As measured, Ca2Fe3O2(AsO4)3(H2O)2 (at 589 nm, kolfanite, least principal value) is found to have a refractive index of 1.81.
As measured, Si (at 400 nm) is found to have a refractive index of 5.57.